[experimental] K2SO4: refractive index = 1.49
[experimental] KMgClSO4(H2O)3 (at 589 nm, kainite, middle principal value): refractive index = 1.506
[experimental] ZnSe (at 9000 nm): refractive index = 2.417
[experimental] MgAl2O4 (Fd-3m, at 589 nm, spinel, Verneuil-grown, red, 298 K): refractive index = 1.72